Experimental results

According to lab measurements, Pu (enthalpy of atomisation at 298 K, 298 K) has a cohesive energy of 83.1 kcal/mol.